{"formula": "Gd2Co7 (collinear, Gd and Co spins antiparallel)", "source": "measured", "magnetic order": "ferrimagnetic"}
{"formula": "Mn1.98Ga0.02O3", "source": "measured", "magnetic order": "antiferromagnetic"}
{"formula": "Sm0.4Lu0.5Y1.2Ca0.9Ge0.9Fe4.1O12 (garnet)", "source": "measured", "magnetic order": "ferrimagnetic"}
{"formula": "Gd2.6Ce0.4Fe5O12 (Ia-3d, garnet)", "source": "measured", "magnetic order": "ferrimagnetic"}
{"formula": "Na0.5CoO2 (large and small Co moments, canting likely below 24 K)", "source": "measured", "magnetic order": "antiferromagnetic"}
{"formula": "La0.7Ca0.3MnO3 (ceramic, orthorhombic perovskite)", "source": "measured", "magnetic order": "ferromagnetic"}
{"formula": "Pr0.75Ca0.25MnO3 (ferromagnetic insulating phase)", "source": "measured", "magnetic order": "ferromagnetic"}
{"formula": "Gd0.42Dy0.58 (ground state; antiferromagnetic oscillatory spin state in a range of about 20 K above the Curie point)", "source": "measured", "magnetic order": "ferromagnetic"}
{"formula": "Fe0.49Rh0.51 (ferromagnetic above 310 K)", "source": "measured", "magnetic order": "antiferromagnetic"}
{"formula": "Fe3(P2O7)2", "source": "measured", "magnetic order": "antiferromagnetic"}
{"formula": "Fe2F5(H2O)2 (powder, 3D frustrated, triangle configuration, 4.2 K)", "source": "measured", "magnetic order": "ferrimagnetic"}
{"formula": "CeAu2Si2 (AFI type)", "source": "measured", "magnetic order": "antiferromagnetic"}
{"formula": "La1.9Ca1.1Cu2O6H0.25", "source": "measured", "magnetic order": "antiferromagnetic"}
{"formula": "CeSb (Fm-3m, NaCl type)", "source": "measured", "magnetic order": "antiferromagnetic"}
{"formula": "NpCo2 (polycrystal, Laves phase)", "source": "measured", "magnetic order": "antiferromagnetic"}
{"formula": "Pr3Pd20Ge6 (Fm-3m, Cr23C6 type, 4a site Pr moments, below 77 mK)", "source": "measured", "magnetic order": "antiferromagnetic"}
{"formula": "TmFe2O4", "source": "measured", "magnetic order": "ferrimagnetic"}
{"formula": "BiMnO3 (C2/c, monoclinic C2/c)", "source": "measured", "magnetic order": "ferromagnetic"}
{"formula": "Na2IrO3 (C2/m, zigzag order)", "source": "measured", "magnetic order": "antiferromagnetic"}
{"formula": "FeCl2 (R-3m, CdCl2 type, metamagnetic)", "source": "measured", "magnetic order": "antiferromagnetic"}
{"formula": "PuPt3", "source": "measured", "magnetic order": "antiferromagnetic"}
{"formula": "Sr2MnMoO6 (B-site ordered perovskite)", "source": "measured", "magnetic order": "antiferromagnetic"}
{"formula": "Cs3C60 (A15, Mott insulator at ambient pressure)", "source": "measured", "magnetic order": "antiferromagnetic"}
{"formula": "Pt3Fe (disordered alloy)", "source": "measured", "magnetic order": "ferromagnetic"}